Laboratory data

According to lab measurements, ZrO2 (monoclinic (baddeleyite), mean coefficient, 293 to 473 K) has a linear thermal expansion coefficient of 8.3 10⁻⁶/K.

According to lab measurements, Al (polycrystal, 99% pure, mean coefficient) has a linear thermal expansion coefficient of 23 10⁻⁶/K.

According to lab measurements, GaP (300 K) has a linear thermal expansion coefficient of 4.9 10⁻⁶/K.

In the laboratory, CsF (Fm-3m, NaCl type) shows a linear thermal expansion coefficient of 32 10⁻⁶/K.

In the laboratory, MgSiO3 (low-temperature clinoenstatite, 573 to 973 K) shows a linear thermal expansion coefficient of 14 10⁻⁶/K.

According to lab measurements, Mn69.5Cu17.9Ni12.6 (polycrystal, 273 to 313 K) has a linear thermal expansion coefficient of 22 10⁻⁶/K.

In the laboratory, PrB6 (true coefficient, from linear fit in T over 273-973 K, 973 K) shows a linear thermal expansion coefficient of 8.3 10⁻⁶/K.

In the laboratory, Co3O4 (spinel) shows a linear thermal expansion coefficient of 9.3 10⁻⁶/K.

According to lab measurements, InSb (473 K) has a linear thermal expansion coefficient of 5.5 10⁻⁶/K.

In the laboratory, CeB6 (mean from 293 K to between 773 and 1073 K, 293 K) shows a linear thermal expansion coefficient of 7.3 10⁻⁶/K.

According to lab measurements, VSi2 (298 K) has a linear thermal expansion coefficient of 11 10⁻⁶/K.

In the laboratory, ScMgAlO4 (R-3m, along c) shows a linear thermal expansion coefficient of 12 10⁻⁶/K.

According to lab measurements, In (tetragonal, in the basal plane, 293 K) has a linear thermal expansion coefficient of 53 10⁻⁶/K.

In the laboratory, Fe (listed as average coefficient, 298 K) shows a linear thermal expansion coefficient of 12 10⁻⁶/K.

According to lab measurements, CdS (in the basal plane, 323 to 773 K) has a linear thermal expansion coefficient of 5 10⁻⁶/K.

According to lab measurements, Ce0.5Er0.5O1.75 (Fm-3m, fluorite, 293 to 1473 K) has a linear thermal expansion coefficient of 12 10⁻⁶/K.